Task: give the experimental result for ZnO (film, 7.8e+19 carriers per cm³, Al-doped, n-type, on fused silica, carrier density at 300 K, 573 K).
Answer: Seebeck coefficient -58.66 μV/K

Task: give the experimental result for Rh (773 K).
Answer: Seebeck coefficient -0.3 μV/K

Task: give the experimental result for NaCo2O4 (polycrystal).
Answer: Seebeck coefficient 75 μV/K

Q: What Seebeck coefficient has been measured for NbN0.95?
A: -1.5 μV/K.

Q: What Seebeck coefficient has been measured for Zr (173 K)?
A: 7.8 μV/K.

Q: What Seebeck coefficient has been measured for Y5Si3?
A: -14 μV/K.

Task: give the experimental result for YBa2Cu3O7 (ceramic, approximate value, 300 K).
Answer: Seebeck coefficient 5 μV/K

Task: give the experimental result for Sn (along c, 373 K).
Answer: Seebeck coefficient -1.11 μV/K

Task: give the experimental result for Lu (older Pb reference scale, along c, 300 K).
Answer: Seebeck coefficient 4 μV/K

Task: give the experimental result for Cu (273 K).
Answer: Seebeck coefficient 1.72 μV/K

Task: give the experimental result for Ag2Se (1.5e+18 carriers per cm³, β, n-type, listed composition Ag2.09Se0.91, 298 K).
Answer: Seebeck coefficient -200 μV/K

Q: What Seebeck coefficient has been measured for VC0.79 (cubic)?
A: -5 μV/K.